The conduction band of Li₂CoSnS₄ lies 2.42 eV above its valence band.

What is the gap of Tl₂SnTe₅? It is 0.25 eV.